Reported measurements

Co (low-temperature saturation value) | lab-measured | saturation magnetisation 1.816 T
Co (hcp, 300 K) | lab-measured | saturation magnetisation 1.722 T
Ni (99% pure, 298 K) | lab-measured | saturation magnetisation 0.6 T
NiFe2O4 (298 K) | lab-measured | saturation magnetisation 0.302 T
BaFe12O19 (P63/mmc, film, M-type hexaferrite (magnetoplumbite), sputtered perpendicular film) | lab-measured | saturation magnetisation 0.478 T
Co2Cr0.6Fe0.4Al (bulk) | lab-measured | saturation magnetisation 0.839 T
Fe80B20 (amorphous, spontaneous polarisation, metallic glass, 298 K) | lab-measured | saturation magnetisation 1.6 T
Ni0.3Zn0.7Fe2O4 (ceramic) | lab-measured | saturation magnetisation 0.42 T